As measured, NiFe2O4 (Fd-3m, spinel) is found to have a Curie temperature of 858 K. As measured, Ho0.75Pr0.25Al2 (in a field of 19 kOe) is found to have a Curie temperature of 40 K.